compound & method & Young's modulus [GPa] \\
\hline
Al (commercial purity, 293 K) & experiment & 70 \\
Mg2SiO4 (polycrystal, orthorhombic, 293 K) & experiment & 201 \\
Al2O3 (ceramic, sintered, typical engineering grade) & experiment & 400 \\
Al2O3 (R-3c, polycrystal, α, slurry-spun continuous fiber, >99% alumina) & experiment & 390 \\
Cu57Zr43 (amorphous) & experiment & 75 \\
PbZr0.52Ti0.48O3 (ceramic, poled commercial ceramic) & experiment & 78 \\
Be & experiment & 315 \\
Ni & experiment & 206 \\
Zn (polycrystal, 293 K) & experiment & 92 \\
W (293 K) & experiment & 415 \\
Al2O3 (1477 K) & experiment & 330 \\
SiO2 (amorphous, fused silica, 673 K) & experiment & 76 \\